Measured properties

formula & method & band gap [eV] \\
\hline
MoSe2 (layer-type structure) & experiment & 1.1 \\
CsGeI3 (perovskite) & experiment & 1.63 \\
InGaZnO4 (R-3m) & experiment & 3.5 \\
Al0.3Ga0.7As & experiment & 1.86 \\
ZnGeP2 (I-42d, chalcopyrite, 298 K) & experiment & 2.2 \\
GaSb (direct, optical absorption, 1.7 K) & experiment & 0.81 \\
NdVO4 (P21/c, monazite, metastable, recovered after pressure release, optical absorption) & experiment & 3.26 \\
CsCdTmTe3 (orthorhombic) & experiment & 2.01 \\